Experimental results

## Ag0.961Al0.039 (294 K)
Lab-measured results
density: 10 g/cm³

## MgO (face-centered cubic)
Lab-measured results
density: 3.6 g/cm³

## H2O (ice, approximate average value, 273 K)
Lab-measured results
density: 0.92 g/cm³

## MnTiO3 (LiNbO3 structure (MnTiO3-II))
Lab-measured results
density: 4.7 g/cm³

## MgCO3 (R-3c, magnesite, specific gravity)
Lab-measured results
density: 3 g/cm³

## Ca3Al2Si3O12 (garnet, 298 K)
Lab-measured results
density: 3.6 g/cm³

## GaN (P63mc, wurtzite, 300 K)
Lab-measured results
density: 6.1 g/cm³

## Ca4Mg(B4O6(OH)6)(CO3)2 (C2/m, borcarite, calculated from cell)
Lab-measured results
density: 2.8 g/cm³

## Na2Ta4O11 (R-3c, natrotantite, calculated from X-ray cell)
Lab-measured results
density: 7.7 g/cm³

## SrS (Fm-3m, NaCl type)
Lab-measured results
density: 3.6 g/cm³

## Ca(OH)2 (P-3m1, portlandite, from X-ray cell)
Lab-measured results
density: 2.2 g/cm³

## Ba7.65Ga14.42Si31.93 (Pm-3n, polycrystal, type-I clathrate, spark plasma sintered sample, 298 K)
Lab-measured results
density: 4.3 g/cm³

## BaB6
Lab-measured results
density: 4.3 g/cm³

## GaCl3NH3 (powder, 298 K)
Lab-measured results
density: 2.2 g/cm³

## Sr2SiO4
Lab-measured results
density: 4.5 g/cm³

## RbCl (Fm-3m, rock salt, X-ray density, 300 K)
Lab-measured results
density: 2.8 g/cm³